Measured properties

compound & method & density [g/cm³] \\
\hline
Pt0.848Ir0.152 & experiment & 21.57 \\
ThAl(UO2)7O2(PO4)4(OH)5(H2O)15 (althupite, triclinic, directly measured density) & experiment & 3.9 \\